Measured properties

- Ti (initial density of shock-test samples): density (experimental) 4.51 g/cm³
- Sm: density (experimental) 7.47 g/cm³
- Kr (Fm-3m, fcc): density (experimental) 3.09 g/cm³
- CuCN (monoclinic): density (experimental) 2.9 g/cm³
- NaBePO4 (beryllonite, specific gravity): density (experimental) 2.83 g/cm³
- MgF2: density (experimental) 3.177 g/cm³
- MgSiO3 (P21/c, clinoenstatite, theoretical density from lattice parameters): density (experimental) 3.19 g/cm³
- UCo (cubic): density (experimental) 15.37 g/cm³
- NiSe1.10 (NiAs type, 293 K): density (experimental) 7.17 g/cm³
- Au (from specific gravity): density (experimental) 19.32 g/cm³
- Bi2Mo3O12 (P21/c, α, monoclinic): density (experimental) 5.99 g/cm³
- Ge7SnSb2Te7Se4 (crystalline state): density (experimental) 5.94 g/cm³
- Ce2Pb(SiSe4)2 (trigonal): density (experimental) 5.54 g/cm³
- Ca(Nd0.5Nb0.5)O3 (perovskite-type): density (experimental) 5.169 g/cm³
- Hg (trigonal, 83 K): density (experimental) 14.469 g/cm³
- Al2O3 (ceramic, 99.9% Al2O3 ceramic): density (experimental) 3.96 g/cm³